{"formula": "BaTiO3 (343 K)", "source": "lab-measured", "piezoelectric coefficient d31 [pC/N]": -42}